Experimental results

composition	isomer shift (lab-measured) [mm/s]
Eu0.6Gd0.4FeO3 (against alpha-Fe, for Fe, 298 K)	0.34
Fe2O3 (α (hematite), vs alpha-Fe, for Fe, 298 K)	0.38
SnBr4 (relative to SnO2, liquid nitrogen temperature, for Sn)	1.14
Fe63Al21Si16 (powder, partially ordered B2, relative to alpha-Fe; ball milled 96 h, annealed 15 min at 1000 K, for Fe)	0.2
Fe2O3 (R-3c, hematite, relative to iron foil; weathering product on pyrite, for Fe)	0.375
Fe4(Fe(CN)6)3 (insoluble Prussian blue, high-spin Fe3+ site, against sodium nitroprusside, for Fe, 1.6 K)	0.84
(NH4)2TeBr6 (against 125I/Cu, for Te, 80 K)	1.73
Fe2O3 (γ, tetrahedral site, relative to sodium nitroprusside, for Fe, 300 K)	0.53
YbB6 (170Yb, relative to YbAl2, for Yb)	-0.19
GdAl3 (154Gd 123 keV resonance, relative to EuF3, for Gd, 4.2 K)	0.3
I2Cl6 (129I, relative to ZnTe source, for I)	3.5
Ca2.5Th0.5Zr2Fe3O12 (garnet, relative to alpha-Fe, tetrahedral site T2, for Fe, 298 K)	0.243